Laboratory data

composition	monoclinic angle β (measured) [°]
Cr(OH)SO4(H2O)	93.99
AmBr3(H2O)6 (monoclinic)	92.75
Ba(NH4)P3O9(H2O)1	101.05
Pb3Mn(AsO3)2(AsO2(OH)) (trigonite)	91.8
Na9Sm(Si2Se6)2 (monoclinic)	107.2
Pb2(CrO4)O (phoenicochroite)	115.22
V6O13 (low-temperature monoclinic, 120 K)	100.96
Mg5(OH)2(CO3)4(H2O)4 (hydromagnesite, monoclinic)	90
CrOF4	104
Ba2CdMnFe2F14 (BaMnGaF7 type)	91.11
BeAlSiO4OH (euclase)	100.25
CoCl2(H2O)4 (P21/a setting)	110.79
Fe5(PO4)4(OH)2(H2O)2 (giniite)	111.3
Pb2As2S5 (dufrenoysite)	90.35
MnWO4 (wolframite, 298 K)	91.18
Sn2P2S6 (phase II (monoclinic, ferroelectric), Pn setting)	91.15